When SiC (P63mc, 4H, acceptor, for B, 77 K) is measured, the defect level above the valence band is 647 meV.
Researchers measured ZnO (deep acceptor, Na on Zn site, for Na) and found that its defect level above the valence band is 600 meV.
When ZnTe (acceptor, for As) is measured, the defect level above the valence band is 79 meV.
When GaSb (double acceptor, one of two levels, for Ga antisite (Ga on Sb site)) is measured, the defect level above the valence band is 33 meV.
When ZnSe (film, acceptor, N acceptor concentration 6.98e17 cm-3, for N) is measured, the defect level above the valence band is 97 meV.
When Si (neutral acceptor, ionization energy, for B) is measured, the defect level above the valence band is 45 meV.
Researchers measured GaAs (acceptor, ground state 1S3/2, low temperature, epitaxial layers, for Be) and found that its defect level above the valence band is 28 meV.
When Si (acceptor, hole ground state, for In) is measured, the defect level above the valence band is 156 meV.